Experimental results

formula, source, refractive index
"CaFeSi2O6 (at 589 nm, hedenbergite, greatest principal value)", experimental, 1.76
RbI (at 300 nm), experimental, 1.808
Cr (at 124 nm), experimental, 0.98
"ZnO (at 450 nm, along c, 298 K)", experimental, 2.1231
"SiO2 (amorphous, at 193 nm, photomask quartz (fused silica))", experimental, 1.56
"BaSO4 (at 656.3 nm, middle principal value)", experimental, 1.634
"Ca4Al2O6Cl2(H2O)10 (at 589 nm, hexagonal, along c)", experimental, 1.535
"CaZn2(AsO4)2(H2O) (C2/c, at 589 nm, prosperite, greatest principal value)", experimental, 1.768